{"formula": "Li3N (Li within the layers, three-coordinate, for Li-N)", "source": "lab-measured", "bond length [Å]": 2.11}
{"formula": "YF3 (YF3 type, single value for 9-fold coordination, for Y-F)", "source": "lab-measured", "bond length [Å]": 2.32}